- LiP: monoclinic angle β (measured) 117.1 °
- NbSb2 (NbAs2 type): monoclinic angle β (measured) 120.07 °